Laboratory data

GeO2 (amorphous) | measured | density 3.6 g/cm³
SiO2 (ground crystalline silica) | measured | density 2.6 g/cm³
HfC (Fm-3m, fcc B1) | measured | density 13 g/cm³
Al2O3 (hexagonal, 298 K) | measured | density 4 g/cm³